Measurements on FeS1.32Se0.11 (powder, S 2p, sulfide S2- component, for S) yield a core-level binding energy of 161.4 eV.
By experiment, one obtains for InS (3d5/2, for In) a core-level binding energy of 444.5 eV.
Measurements on Nd (4p1/2, for Nd) yield a core-level binding energy of 243.3 eV.
By experiment, one obtains for K3Cr(OH)6Mo6O18(H2O)7 (2p3/2, C 1s = 285.0 eV reference, for Cr) a core-level binding energy of 577.9 eV.
Measurements on Cu(NH3)4SO4(H2O) (2p3/2, higher of two listed lines, for Cu) yield a core-level binding energy of 933.9 eV.
Measurements on Ga2O3 (C2/m, film, β, 3d, after 300 s Ar+ etching, O-deficient surface, for Ga) yield a core-level binding energy of 20.6 eV.
By experiment, one obtains for Al2O3 (film, O 1s, thin oxide film on Al(111) after 10^5 L oxygen, for O, 300 K) a core-level binding energy of 532.4 eV.
By experiment, one obtains for Y2O3 (film, Y 3d5/2, adventitious C 1s set at 285 eV, for Y) a core-level binding energy of 156.6 eV.
Measurements on Al2O3 (film, 2s, oxide in AlOxNy film, for Al) yield a core-level binding energy of 120 eV.
By experiment, one obtains for NaBr (3d5/2, for Br) a core-level binding energy of 69 eV.
By experiment, one obtains for Al2O3 (amorphous, film, O 1s, 4 nm film on H-terminated diamond, for O) a core-level binding energy of 530.7 eV.
By experiment, one obtains for Al (2p, metal counterface after sliding wear, for Al) a core-level binding energy of 72.8 eV.
By experiment, one obtains for Rh (4p1/2, for Rh) a core-level binding energy of 50.65 eV.
By experiment, one obtains for CdO (3d3/2, for Cd) a core-level binding energy of 412 eV.
Measurements on Cs2SnI6 (Fm-3m, film, 3d5/2, for I) yield a core-level binding energy of 619.7 eV.
Measurements on Sm2SrAl2O7 (powder, 3d3/2, for Sm) yield a core-level binding energy of 1111.5 eV.